Values from experiment

La (polycrystal, 100 K) | measured | density 6200 kg/m³
TiO2 (α-PbO2 type, theoretical density from unit cell) | measured | density 4350 kg/m³
KNO3 (289 K) | measured | density 2110 kg/m³
MoB (I41/amd, MoB type) | measured | density 8770 kg/m³
W0.951Re0.049 (W-5 wt% Re, 293.15 K) | measured | density 19600 kg/m³
LaMnO3 (theoretical density from lattice constants, 298 K) | measured | density 6600 kg/m³
RbCl (cubic, 298 K) | measured | density 2800 kg/m³
C (Fd-3m, diamond, type IIa, 300 K) | measured | density 3500 kg/m³
Bi (rhombohedral, solid at the melting point) | measured | density 9700 kg/m³
Ti (293 K) | measured | density 4500 kg/m³
Sn (cast, 293 K) | measured | density 7300 kg/m³
C (Fd-3m, diamond) | measured | density 3490 kg/m³
SrSO4 (celestite) | measured | density 3970 kg/m³
(NH4)2S2O8 (monoclinic, 298 K) | measured | density 1980 kg/m³
Na | measured | density 966 kg/m³
Cu (273 K) | measured | density 8980 kg/m³